SnF2 (monoclinic, Cartesian axes 1 along a, 2 along b, 293 K) by measurement -> elastic constant C15 -5.1 GPa
MgSiO3 (R-3, ilmenite structure, 298 K) by measurement -> elastic constant C15 24 GPa
CaMg(CO3)2 (dolomite, 298 K) by measurement -> elastic constant C15 13.7 GPa
SiO2 (coesite, 298 K) by measurement -> elastic constant C15 -36.2 GPa